Reported measurements

formula, source, isomer shift [mm/s]
"FeCr (sigma, relative to alpha-Fe, one of four inequivalent Fe sites, for Fe, 298 K)", measured, -0.301
"K4Os(CN)6 (36.2 keV line of 189Os, relative to 189Ir metal source, for Os)", measured, 0.89
"Sn (β, relative to Ni21Sn2B6 (Sn119) source, for Sn, 80 K)", measured, 1.05
"Ba0.2La0.8CoO3 (relative to Fe metal; low-energy line, low-spin trivalent and tetravalent sites, for Fe, 578 K)", measured, 0.03
"Fe (film, α, relative to metallic iron; α-Fe-like component of multiphase film on glass, for Fe, 298 K)", measured, 0.02
"BaFe2Se3 (relative to Fe metal, for Fe, 300 K)", measured, 0.47
"CePt2 (99 keV transition, relative to Pt metal, for Pt, 4.2 K)", measured, -1.34
"Sn (β, relative to α-Sn, for Sn)", measured, 0.6
"Mg0.676Fe0.521Al1.773Ti0.018O4 (Fd-3m, spinel, vs room-temperature alpha-iron; Fe3+, larger-area doublet, for Fe, 220 K)", measured, 0.43
"Li2.29Ti2.83Fe0.13O7 (Pnma, ramsdellite, vs alpha-Fe; octahedral Fe(III), 32% subspectrum, for Fe)", measured, 0.49
"FeNb0.4W0.6O4 (intermediate-valence Fe doublet, relative to Rh matrix, for Fe, 300 K)", measured, 0.67
"Na2Fe(CN)5NO(H2O)2 (relative to alpha-Fe; sign converted from source to absorber convention, for Fe, 298 K)", measured, -0.257
"H2TeO4 (against Cu-matrix source at 80 K, for Te, 80 K)", measured, -1.22
"GeSe2 (amorphous, site A (I bonded to Ge), dilute 129I probe from Te parent, relative to Na129I, for I)", measured, 0.76
"FeS2 (Pa-3, pyrite, relative to stainless steel, for Fe)", measured, 0.42
"Zn0.95Fe0.05O (P63mc, powder, zincite, relative to alpha-Fe; as-milled, nominal composition, for Fe, 298 K)", measured, 0.22